Laboratory data

Cs2CO3 by measurement -> melting point 792 °C
BaS (cubic) by measurement -> melting point 2230 °C
CaI2 by measurement -> melting point 754 °C
HfTa8C9 by measurement -> melting point 3910 °C
Nb by measurement -> melting point 2496 °C
CaCO3K2CO3 by measurement -> melting point 814 °C
CaCl2(H2O)6 by measurement -> melting point 29.9 °C
NbCl5 by measurement -> melting point 208.3 °C
Sr2TiSi2O8 by measurement -> melting point 1380 °C
Cu2GeS3 by measurement -> melting point 932 °C
HfO2 by measurement -> melting point 2760 °C
K3B3O3F6 by measurement -> melting point 560 °C
CrB (δ, orthorhombic) by measurement -> melting point 2100 °C
CdSiO3 (monoclinic) by measurement -> melting point 1252 °C
Lu2SiO5 (C2/c, Ce-doped, congruent) by measurement -> melting point 2150 °C
K2PrCl5 (incongruent) by measurement -> melting point 628 °C